Ag2PbSiS4 is known to have a forbidden gap of about 1.87 eV.

Y5Si3 is metallic, so its forbidden gap is 0 eV.